Experiment gives Sn (I41/amd, β (white), 298 K) a standard entropy of 52 J/(mol K).

Experiment gives HfN (298.15 K) a standard entropy of 48 J/(mol K).

Experiments find that BaSeO4 (derived from Gibbs energy and enthalpy, 298.15 K) has a standard entropy of 167 J/(mol K).

Experiments find that (NH4)2SO4 (orthorhombic, 298 K) has a standard entropy of 220 J/(mol K).

Experiment gives Ag2S (beta) a standard entropy of 151 J/(mol K).

Experiment gives TlNO3 (298 K) a standard entropy of 161 J/(mol K).

Experiment gives MgSO4(H2O) a standard entropy of 126 J/(mol K).

Experiments find that ZnS (F-43m, zincblende, 298.15 K) has a standard entropy of 58 J/(mol K).

Experiments find that CuCl (298 K) has a standard entropy of 87 J/(mol K).

Experiment gives Al2Ca (298 K) a standard entropy of 85 J/(mol K).

Experiment gives As (rhomb, 298 K) a standard entropy of 36 J/(mol K).

Experiment gives FeTiO3 (R-3, ilmenite, internally consistent dataset, optimised value, 298 K) a standard entropy of 109 J/(mol K).

Experiment gives CsI (298.15 K) a standard entropy of 123 J/(mol K).

Experiments find that FeF3 (R-3c, D0_12, 298 K) has a standard entropy of 98 J/(mol K).

Experiments find that NaAlSi3O8 (albite, 298.15 K) has a standard entropy of 207 J/(mol K).

Experiments find that FePO4(H2O)2 (amorphous) has a standard entropy of 189 J/(mol K).

Experiments find that RbF (cubic, 298 K) has a standard entropy of 78 J/(mol K).

Experiments find that CaMgSi2O6 (C2/c, diopside, 298 K) has a standard entropy of 143 J/(mol K).

Experiment gives U3O8 (orthorhombic, 298 K) a standard entropy of 282 J/(mol K).

Experiments find that Bi (298 K) has a standard entropy of 57 J/(mol K).

Experiments find that ZnSiO3 (orthorhombic) has a standard entropy of 90 J/(mol K).

Experiments find that Hg2F2 has a standard entropy of 159 J/(mol K).

Experiments find that SrH2 (orthorhombic, 298 K) has a standard entropy of 54 J/(mol K).

Experiment gives CoO (298 K) a standard entropy of 53 J/(mol K).